Researchers measured SiC (6H, acceptor, for Al) and found that its defect level above the valence band is 0.27 eV.